Values from experiment

Pb0.6Tl0.4 (tunnelling) was studied experimentally, and its electron–phonon coupling constant equals 1.38.
As measured, Zr (from Tc and Debye temperature with mu* = 0.13, McMillan) is found to have an electron–phonon coupling constant of 0.41.
As measured, Nb3Ge (A-15, tunnelling) is found to have an electron–phonon coupling constant of 1.55.
V (from measured Tc and Debye temperature with mu* = 0.1, McMillan) was studied experimentally, and its electron–phonon coupling constant equals 0.538.
Nb (empirical, from tunnelling or Tc measurements) was studied experimentally, and its electron–phonon coupling constant equals 0.97.
As measured, Lu1.2Mo6Se8 (R-3, Chevrel phase) is found to have an electron–phonon coupling constant of 0.77.
Ru (empirical, from tunnelling, Tc and specific heat) was studied experimentally, and its electron–phonon coupling constant equals 0.41.
MoC was studied experimentally, and its electron–phonon coupling constant equals 0.67.
Zr0.70Mo0.30 (amorphous, film, from measured Tc, mu* = 0.13, Debye temperature scaled from Zr3Rh, McMillan) was studied experimentally, and its electron–phonon coupling constant equals 0.68.
As measured, Cu43Ti57 (amorphous, approximate value, metallic glass) is found to have an electron–phonon coupling constant of 0.6.
HfMoNbTiZr (Im-3m, bcc, McMillan) was studied experimentally, and its electron–phonon coupling constant equals 0.63.
As measured, V3Ga0.5Sn0.5 (Pm-3n, A15) is found to have an electron–phonon coupling constant of 0.62.